Measurements on BaH2 (Pnma, orthorhombic, shorter of two listed distances, for Ba-H) yield a bond length of 2.7 Å.